Q: What core-level binding energy has been measured for Sm (4d, spin-orbit pair not separated, for Sm)?
A: 129 eV.

Q: What core-level binding energy has been measured for LiSO2F (film, 2p doublet, upper line, component of mixed surface layer on Li, LiAsF6 electrolyte, for S)?
A: 171.6 eV.

Q: What core-level binding energy has been measured for Li2B4O7 (1s, corrected for photovoltaic charging, for Li)?
A: 56.7 eV.

Task: give the experimental result for CaCl2 (2p3/2, for Ca).
Answer: core-level binding energy 348 eV

Q: What core-level binding energy has been measured for Sb (4p, for Sb)?
A: 99 eV.

Task: give the experimental result for VO2 (film, V 2p, component of passive oxide layer on Ti6Al4V film, overlaps O 1s satellites, for V).
Answer: core-level binding energy 515.4 eV

Q: What core-level binding energy has been measured for Ba0.9Ce0.1MnO3 (powder, 2H hexagonal perovskite, Mn 2p3/2, surface Mn(III) component; minor secondary phases present, for Mn)?
A: 641.4 eV.

Q: What core-level binding energy has been measured for Tb(OH)3 (3d5/2, for Tb)?
A: 1243.9 eV.

Task: give the experimental result for SeO2 (3d5/2, for Se).
Answer: core-level binding energy 59 eV

Q: What core-level binding energy has been measured for Ca1.97Sm0.03GaNbO6 (Pnma, powder, double perovskite, 3d5/2, C 1s referenced, for Nb)?
A: 206.91 eV.

Q: What core-level binding energy has been measured for SnS2 (3d5/2, C 1s read at 286.5 eV, for Sn)?
A: 487 eV.

Task: give the experimental result for YbH2.6 (3d5/2, 4f13 component, mixed valence, for Yb).
Answer: core-level binding energy 1530 eV

Task: give the experimental result for K3FeF6 (2p3/2, for Fe).
Answer: core-level binding energy 713.8 eV

Q: What core-level binding energy has been measured for Re (film, 4f7/2, fitted component at as-deposited Cu(Re)/SiO2 interface, for Re)?
A: 40.1 eV.

Task: give the experimental result for Cu (film, Cu 2p, in inner corrosion film on steel, for Cu).
Answer: core-level binding energy 932.68 eV

Q: What core-level binding energy has been measured for MoSe2 (powder, hexagonal, Mo 3d3/2, C 1s reference 284.8 eV, for Mo)?
A: 231.5 eV.

Q: What core-level binding energy has been measured for SnS (3d5/2, for Sn)?
A: 485.5 eV.

Q: What core-level binding energy has been measured for La0.9Ce0.1MnO3 (powder, perovskite, Mn 2p, lowest of three fitted components; nominal composition, A-site deficient, for Mn)?
A: 641.6 eV.

Q: What core-level binding energy has been measured for Re (4f7/2, for Re)?
A: 40.34 eV.

Task: give the experimental result for AgInSe2 (4d5/2, relative to valence band edge, for In, 300 K).
Answer: core-level binding energy 16.7 eV

Task: give the experimental result for Os (N6, for Os).
Answer: core-level binding energy 52 eV

Q: What core-level binding energy has been measured for TiN (Ti 2p3/2, for Ti)?
A: 454.7 eV.

Task: give the experimental result for Li2Si2O5 (polycrystal, monoclinic, O 1s, bridging oxygen, higher component, recovered after crystallization at 2.5 GPa, for O).
Answer: core-level binding energy 533.43 eV

Task: give the experimental result for Ni (3p3/2, for Ni).
Answer: core-level binding energy 66 eV

Task: give the experimental result for MoO3 (film, 3d5/2, oxide formed on Mo, for Mo).
Answer: core-level binding energy 232.3 eV

Task: give the experimental result for C3N4 (powder, graphitic, 1s, bridging nitrogen N-(C)3, contamination C 1s at 284.8 eV, for N).
Answer: core-level binding energy 401.2 eV

Task: give the experimental result for Si (2p, for Si).
Answer: core-level binding energy 99.15 eV

Q: What core-level binding energy has been measured for C3N4 (powder, graphitic, 1s, C-N=C in CN heterocycle, adventitious C 1s at 284.8 eV, for N, 298 K)?
A: 398.6 eV.

Q: What core-level binding energy has been measured for Ce (4d, unsplit, for Ce)?
A: 111 eV.

Q: What core-level binding energy has been measured for BaHf0.5Ti0.5O3 (amorphous, film, 2p3/2, for Ti)?
A: 458.7 eV.

Q: What core-level binding energy has been measured for Bi2MoO6 (4f5/2, for Bi)?
A: 164.3 eV.

Q: What core-level binding energy has been measured for Y0.95Ca0.05MnO3 (1s, C 1s at 284.8 eV, for O)?
A: 529.6 eV.